Experimental results

formula & method & core-level binding energy [eV] \\
\hline
CrO2 (2p3/2, for Cr) & experiment & 576.3 \\
CsI (3p3/2, for I) & experiment & 873.6 \\
Pt (O2 (5p1/2), for Pt) & experiment & 66 \\
Tl (3p3/2, for Tl) & experiment & 2957 \\